Experiment gives CsB3O5 (orthorhombic) a unit cell of a = 6.18 Å, b = 8.48 Å, c = 9.17 Å.
Experiment gives NaCr(SiO3)2 (diopside type) a unit cell of a = 9.55 Å, b = 8.712 Å, c = 5.273 Å.
Experiment gives U2AlCu9 (P63/mmc, MgZn2 type) a unit cell of a = 4.988 Å, c = 9.04 Å.
Experiment gives Fe2(FeO)2(BO3)2 (warwickite type) a unit cell of a = 9.243 Å, b = 9.468 Å, c = 3.158 Å.
Experiment gives Ba(AlO(OH)2)2 (α) a unit cell of a = 12.99 Å, b = 12.34 Å, c = 7.19 Å.
Experiment gives CdAl2Se4 (tetragonal, chalcopyrite type) a unit cell of c = 10.65 Å.
Experiment gives HfC0.99 (prepared from oxide, possibly impure) a unit cell of a = 4.63 Å.
Experiment gives NaLa(WO4)2 (I41/a, scheelite) a unit cell of a = 5.357 Å, c = 11.743 Å.
Experiment gives Ti0.946Mn0.054 (Im-3m, bcc (βTi)) a unit cell of a = 3.242 Å.
Experiments find that TlBa2Ca3Cu4O11 (1234, nominal oxygen content) has a unit cell of c = 19.11 Å.
Experiment gives Al(NO3)3(H2O)9 (monoclinic) a unit cell of b = 9.636 Å.
Experiment gives Nd4S7 (tetragonal) a unit cell of a = 7.915 Å, c = 8.029 Å.
Experiments find that Ag2S (α, monoclinic) has a unit cell of c = 7.858 Å.
Experiments find that Ti31Mn46V23 (P63/mmc, C14 Laves) has a unit cell of a = 4.87 Å, c = 7.99 Å.
Experiments find that Nd2Si2O7 (orthorhombic P212121) has a unit cell of a = 5.39 Å, b = 12.95 Å, c = 8.72 Å.
Experiment gives Na2Al2Si3O10(H2O)2 (natrolite, orthorhombic) a unit cell of a = 18.3 Å, b = 18.63 Å, c = 6.6 Å.
Experiments find that In2S3 (I41/amd, β) has a unit cell of a = 7.61 Å, c = 32.24 Å.
Experiments find that Hg3Te2UCl6 (monoclinic, 153 K) has a unit cell of a = 6.835 Å, b = 7.864 Å, c = 13.632 Å.
Experiments find that Ca3FeRhO6 (R-3c, powder, 298 K) has a unit cell of a = 9.196 Å, c = 10.786 Å.
Experiments find that PrAg0.7Al3.3 (I4/mmm, CaZn2Al2 type) has a unit cell of a = 4.303 Å, c = 11.067 Å.
Experiment gives Mg3Si2O5(OH)4 (antigorite, natural serpentinite sample, orthorhombic six-layer cell) a unit cell of a = 5.3 Å.
Experiments find that DyCrO3 (orthorhombic) has a unit cell of a = 5.265 Å, b = 5.52 Å, c = 7.559 Å.
Experiments find that Sr1.2872NiO3 (modulated BaNiO3-related, modulated structure with two c-axis subcell repeats) has a unit cell of a = 9.518 Å.
Experiments find that NdAu0.85Ga3.15 (I4/mmm, Al4Ba type) has a unit cell of a = 4.29 Å, c = 10.7 Å.
Experiments find that TbNi4B (P6/mmm, 298 K) has a unit cell of c = 6.945 Å.
Experiments find that H2O2 (tetragonal, below -0.9 C) has a unit cell of a = 4.06 Å, c = 8 Å.
Experiment gives CeCu2Ge2 (I4/mmm, CeAl2Ga2 type) a unit cell of a = 4.172 Å, c = 10.212 Å.
Experiments find that BeTe (F-43m, film, zinc blende, epitaxial film, 300 K) has a unit cell of a = 5.627 Å.
Experiment gives NaGaMn(SO4)3 (R-3, Fe2(SO4)3 type, rhombohedral) a unit cell of a = 8.195 Å, c = 22.882 Å.
Experiment gives P4S3 (orthorhombic, axis setting with a < b) a unit cell of a = 9.61 Å, b = 10.59 Å.
Experiment gives FeSe2 (Pa-3, pyrite, synthesized under high pressure) a unit cell of a = 5.783 Å.
Experiments find that Na2Ce2Sr6(PO4)6(OH)2 (P-3, apatite) has a unit cell of a = 9.664 Å.